Reported measurements

formula, source, density [kg/m³]
"Cu0.706Zn0.294 (cartridge brass, 70/30 by weight, 300 K)", experimental, 8530
CdI2 (303 K), experimental, 5670
"Nd2Si2O7 (P41, 293 K)", experimental, 5380
KCNS (287 K), experimental, 1890
"Si3N4 (ceramic, cutting tool ceramic, 293 K)", experimental, 3200
ZrSi2, experimental, 4880
NaClO3 (298 K), experimental, 2480
"Lu (polycrystal, 600 K)", experimental, 9740